Experimental results

Researchers measured EuPb3 and found that its Néel temperature is 20 K.
When MnSb2S4 (C2/m, monoclinic) is measured, the Néel temperature is 25 K.
Researchers measured TbCrO3 (perovskite) and found that its Néel temperature is 158 K.
When NaYNiWO6 (double perovskite, incommensurate sinusoidal spin order) is measured, the Néel temperature is 21 K.
When Rb2MnBr4(H2O)2 (P-1) is measured, the Néel temperature is 3.3 K.
When GdPtBi (F-43m, half-Heusler) is measured, the Néel temperature is 9 K.
When ErBa2Cu3O7 (powder, Er sublattice ordering) is measured, the Néel temperature is 0.62 K.
Researchers measured Fe2O3 (ζ, approximate; phase formed from beta-Fe2O3 above 30 GPa) and found that its Néel temperature is 69 K.
Researchers measured ZnCr2O4 (spinel) and found that its Néel temperature is 12 K.
Researchers measured Cu2.85Ni0.15Mo2O9 (5.0% Ni substitution, at 0.1 T along a) and found that its Néel temperature is 9 K.
When EuFe2As2 (I4/mmm, ThCr2Si2 type, ordering of Eu2+ moments, approximate) is measured, the Néel temperature is 20 K.
Researchers measured CrPS4 (C2/m, bulk, A-type, approximate) and found that its Néel temperature is 36 K.